Values from experiment

MnO (Li-doped, exhaustion region, drift, 1200 K) was studied experimentally, and its hole mobility equals 0.02 cm²/(V s).
As measured, Si (4.4e+15 carriers per cm³, p-type, B-doped, Hall, 298 K) is found to have a hole mobility of 370 cm²/(V s).
Cd0.8Zn0.2Te (undoped, high-pressure Bridgman, possibly trap-controlled, drift, 298 K) was studied experimentally, and its hole mobility equals 120 cm²/(V s).
GaP (F-43m, 1e+17 carriers per cm³, zincblende, 300 K) was studied experimentally, and its hole mobility equals 120 cm²/(V s).
As measured, ZnO (film, 3.5e+13 carriers per cm³, p-type, N-doped, annealed at 500 C) is found to have a hole mobility of 0.8 cm²/(V s).
As measured, C (diamond II) is found to have a hole mobility of 1600 cm²/(V s).
As measured, Cu2ZnSnS4 (film, 1.8e+18 carriers per cm³, p-type, on soda-lime glass, Hall) is found to have a hole mobility of 0.67 cm²/(V s).
PbS (intrinsic, 298 K) was studied experimentally, and its hole mobility equals 500 cm²/(V s).
As measured, LaCuOSe is found to have a hole mobility of 8 cm²/(V s).
Bi2Te3 (listed as light-hole mobility, 298 K) was studied experimentally, and its hole mobility equals 515 cm²/(V s).
In2Te3 (ZnS type) was studied experimentally, and its hole mobility equals 17 cm²/(V s).
As measured, SiC (P63mc, 4H, acceptor doping 1e16 cm-3) is found to have a hole mobility of 115 cm²/(V s).
As measured, InP (intrinsic, 298 K) is found to have a hole mobility of 180 cm²/(V s).
As measured, Si (Fd-3m, diamond cubic, typical maximum observed value, 300 K) is found to have a hole mobility of 495 cm²/(V s).
ZnSe (F-43m, zincblende, high-purity, 300 K) was studied experimentally, and its hole mobility equals 28 cm²/(V s).
RhP3 (Im-3, skutterudite, 298 K) was studied experimentally, and its hole mobility equals 700 cm²/(V s).